Experiments find that Hf (low-temperature limit (0 K), calorimetric) has a Debye temperature of 252 K.

Experiments find that Nd (low-temperature limit (0 K)) has a Debye temperature of 163 K.

Experiments find that NbB2 (low temperature, acoustic modes only convention, calorimetric) has a Debye temperature of 617 K.

Experiments find that InP (F-43m, sphalerite, from heat capacity at the stated temperature, calorimetric, 140 K) has a Debye temperature of 412 K.